Al2O3 (ceramic, 99.5% alumina, 298 to 1073 K) | experimental | linear thermal expansion coefficient 8 10⁻⁶/K